compound	formation enthalpy (measured) [kcal/mol]
SrUO4 (α, 298 K)	-470
Mo2N (cubic B1, 298 K)	-20
H3PO4 (relative to white phosphorus)	-306
SrWO4 (298 K)	-398
HgSO4	-165
Hg4Na (298 K)	-22
FeTe0.9 (β, 298 K)	-5.5
NiTi (298 K)	-16
Ta2O5 (298 K)	-489
Pt(OH)2 (298 K)	-87
SnBr2 (298 K)	-62
Fe2O3	-198
Mg2Pb (298 K)	-12
LaF3 (298 K)	-405
FeS (pyrrhotite, iron-rich, 298 K)	-24
Nd2(SO4)3(H2O)8 (298 K)	-1510
SrO2 (CaC2 type, 298 K)	-151
Li2SO4(H2O) (298 K)	-412
UAl4 (298 K)	-30
ZnO (298 K)	-84
Mg3(AsO4)2	-713
P4O10 (amorphous, relative to white phosphorus)	-727
Ca(NO2)2(H2O)4 (298 K)	-451
TaCl5 (298 K)	-205